In the laboratory, Cd (drawn, 73.15 K) shows a resistivity of 1.66 μΩ cm. According to lab measurements, Ag (Fm-3m, fcc, 99.999% pure or purer bulk, 273.15 K) has a resistivity of 1.467 μΩ cm. According to lab measurements, Tb (P63/mmc, hcp, along c, 300 K) has a resistivity of 91 μΩ cm. According to lab measurements, Ni0.744Fe0.214Cr0.042 (75.5Ni-20.7Fe-3.8Cr by weight, slowly cooled) has a resistivity of 65 μΩ cm. In the laboratory, Re (soft, 293 K) shows a resistivity of 21 μΩ cm. In the laboratory, WC (WC type) shows a resistivity of 19.2 μΩ cm. According to lab measurements, Nb (Im-3m, bcc, 293 K) has a resistivity of 15.2 μΩ cm. In the laboratory, Y2C3 (I-43d, polycrystal, Pu2C3 type, arc-melted, 293 K) shows a resistivity of 446 μΩ cm. According to lab measurements, Cu0.508Au0.492 (25 wt% Cu, 293 K) has a resistivity of 14.09 μΩ cm. According to lab measurements, WSi2 (film, formed by reacting metal on polysilicon) has a resistivity of 70 μΩ cm. In the laboratory, Ta (electrical conductivity, 298 K) shows a resistivity of 12.3 μΩ cm. According to lab measurements, Bi (ideal, residual resistivity subtracted, 273 K) has a resistivity of 105 μΩ cm.